[lab-measured] Ba2NaNb5O15 (approximate, on heating): ferroelectric Curie temperature = 836 K
[lab-measured] Ni3V2O8 (approximate, magnetically induced polarisation along b, zero field): ferroelectric Curie temperature = 6 K
[lab-measured] BaTiO3 (perovskite, cubic to tetragonal transition, approximate): ferroelectric Curie temperature = 396 K
[lab-measured] CsH2PO4: ferroelectric Curie temperature = 153 K
[lab-measured] Ba0.5Sr0.5Nb2O6: ferroelectric Curie temperature = 392 K
[lab-measured] LiCu2O2 (Pnma, spin-spiral induced ferroelectricity): ferroelectric Curie temperature = 23 K
[lab-measured] PbCuSO4(OH)2 (P21/m, linarite, simultaneous with helical magnetic ordering): ferroelectric Curie temperature = 2.8 K
[lab-measured] LiNbO3 (approximate): ferroelectric Curie temperature = 1470 K
[lab-measured] Ba2.11Na0.78Nb5O15 (tungsten bronze): ferroelectric Curie temperature = 843 K
[lab-measured] Li2Ge7O15: ferroelectric Curie temperature = 283.5 K
[lab-measured] KTa0.65Nb0.35O3 (perovskite, composition approximate): ferroelectric Curie temperature = 283 K
[lab-measured] K0.95Li0.05Ta0.5Nb0.5O3 (heating run): ferroelectric Curie temperature = 371 K
[lab-measured] HBr (solid): ferroelectric Curie temperature = 89.7 K
[lab-measured] BaTiO3 (tetragonal): ferroelectric Curie temperature = 395 K
[lab-measured] K4Fe(CN)6(H2O)3: ferroelectric Curie temperature = 248 K
[lab-measured] AgNa(NO2)2 (Fdd2, II, partly first-order transition to paraelectric phase I): ferroelectric Curie temperature = 311 K